[experimental] Co81P19 (amorphous, mean first-neighbour distance, for P-Co): bond length = 2.3 Å
[experimental] LaMnO3 (orthorhombic perovskite, shortest of three Jahn-Teller distorted distances, for Mn-O): bond length = 1.9 Å
[experimental] Yb (for Yb-Yb, 298 K): bond length = 3.9 Å
[experimental] HoSb (Fm-3m, NaCl type (B1), for Ho-Sb): bond length = 3.1 Å
[experimental] KFeSe2 (C2/c, intra-chain Fe-Fe distance, uniform, for Fe-Fe): bond length = 2.8 Å
[experimental] Al2SiO5 (kyanite, mean, octahedral Al2 site, for Al-O): bond length = 1.9 Å
[experimental] NaCaAlF6 (α, mean, 7-coordinate Ca2 site, for Ca-F): bond length = 2.3 Å
[experimental] PdTl2Se2 (Pbam, orthorhombic, for Pd-Se): bond length = 2.5 Å